Reported measurements

K0.86ZrS2 (K in both octahedral and trigonal prismatic sites) | experimental | unit cell a = 3.67 Å
KH2PO4 (orthorhombic ferroelectric, 77 K) | experimental | unit cell a = 10.46 Å, b = 10.54 Å, c = 6.92 Å
Co3O4 (Fd-3m, H1_1 (spinel type)) | experimental | unit cell a = 8.09 Å
V3As2 (P4/m) | experimental | unit cell a = 9.41 Å, c = 3.34 Å
Sn2Co3S1.4Se0.6 (rhombohedral) | experimental | unit cell a = 5.39 Å, c = 13.37 Å
Pr2NiB10 (298 K) | experimental | unit cell a = 5.62 Å, b = 11.23 Å, c = 4.19 Å
BaThF6 (LaF3 type) | experimental | unit cell a = 7.42 Å, c = 7.52 Å
Al4.33(Si3Al)O10(OH)8 (donbassite, 1a-2 polytype) | experimental | unit cell a = 5.17 Å, b = 8.96 Å, c = 14.26 Å
B (R-3m, β-rhombohedral) | experimental | unit cell c = 23.8 Å
Rh2MgO4 | experimental | unit cell a = 8.53 Å
Cs3AlAs2 | experimental | unit cell a = 11.46 Å, b = 8.83 Å, c = 19.45 Å
NH4Fe(SO4)2(H2O)12 (cubic, 298 K) | experimental | unit cell a = 12.32 Å
Ta3Au (Pm-3n, Cr3Si type) | experimental | unit cell a = 5.22 Å
Ti3O5 (β (monoclinic), 298 K) | experimental | unit cell a = 9.83 Å
MnSiO3 (pyroxmangite, triclinic) | experimental | unit cell a = 6.67 Å, b = 7.56 Å, c = 17.45 Å
La2Sb (I4/mmm, powder, 298 K) | experimental | unit cell a = 4.63 Å, c = 18.06 Å
NaMn(H2O)2(BP2O8)(H2O) (hexagonal) | experimental | unit cell a = 9.59 Å, c = 15.94 Å
CaHCl (P4/nmm, PbFCl type) | experimental | unit cell a = 3.84 Å, c = 6.85 Å
SiO2 (β-quartz, 1000 K) | experimental | unit cell a = 5 Å, c = 5.46 Å
BiFe0.98Mn0.02O3 (film, Pnma, sol-gel film on Pt, minority phase with R3c) | experimental | unit cell a = 5.62 Å, b = 15.71 Å, c = 11.11 Å
Mn (Im-3m, bcc, high-temperature phase, above 1143 C) | experimental | unit cell a = 3.08 Å
Mg2FeH6 (Fm-3m, K2PtCl6 type) | experimental | unit cell a = 6.45 Å
Fe3Al (cubic) | experimental | unit cell a = 5.81 Å
Eu3Ba2Mn2Cu2O12 (I4/mmm, n = 4 Ruddlesden-Popper-derived, 298 K) | experimental | unit cell a = 3.88 Å, c = 35.29 Å
Li2Te (cF12) | experimental | unit cell a = 6.51 Å
Cu1.8Se (Fm-3m, berzelianite) | experimental | unit cell a = 5.76 Å
Hg6Sb4InBr7 (cubic) | experimental | unit cell a = 12.85 Å
NiTe (P63/mmc, powder, NiAs type) | experimental | unit cell a = 3.96 Å
Nd0.22Ta0.67W0.33O3 (cubic perovskite) | experimental | unit cell a = 3.87 Å
TbB12 (Fm-3m, UB12 type, 78 K) | experimental | unit cell a = 7.5 Å
Ca2Al2SiO7 (P-421m, gehlenite) | experimental | unit cell a = 7.72 Å, c = 5.09 Å
LiPbPO4 | experimental | unit cell a = 7.98 Å, b = 18.63 Å, c = 4.94 Å